Measured properties

| formula | unit cell, measured |
|---|---|
| CdCrO4 | a = 5.68 Å, b = 8.72 Å, c = 6.93 Å |
| MgMn2O4 (tetragonally distorted spinel, face-centred pseudo-cubic cell, 298 K) | a = 8.07 Å |
| Al6C3N2 | a = 3.25 Å |
| CaCN2 (R-3m, F5_1 type) | a = 3.68 Å, c = 14.88 Å |